formula	density (experimental) [g/cm³]
MgCl2 (R-3m, calculated from lattice constants)	2.333
Al(NO3)3(H2O)9 (monoclinic, calculated from X-ray cell)	1.713
Al2O3 (γ)	3.4
Ca9B26O46Cl4(H2O)25 (pringleite, triclinic)	2.13
MoC (calculated from X-ray cell)	9.15
Co2Ge (hexagonal, theoretical)	8.91
CuS (covellite)	4.66
MnS (alabandite, given as specific gravity)	4
Zn3Sb2	6.327
CaCl2(H2O)4 (298 K)	1.83
Pb(AsO3)2 (288 K)	6.42
CdTb2S4 (I-43d, Th3P4 type)	5.8
PbI2 (given as specific gravity)	6.16
Mn3Al2(SiO4)3 (garnet (spessartite))	4.2
Mn3Al2(SiO4)3 (spessartine, mineral, from specific gravity)	4.2
P (amorphous, black)	2.25
SiO2 (P63/mmc, high tridymite, 733 K)	2.183
NaNO3 (R-3c, nitratine, specific gravity)	2.25
SiO2 (P3121, α-quartz, 298 K)	2.649
CdCO3 (R-3c, otavite, synthetic)	4.96
Sm3Ni0.5SnS7 (hexagonal, calculated from X-ray cell)	5.361
Ti (specific gravity, crystalline titanium)	4.5
CuI (288 to 298 K)	5.62
ZrSiO4 (zircon (metamict), metamict, radiation-damaged, 298 K)	4.531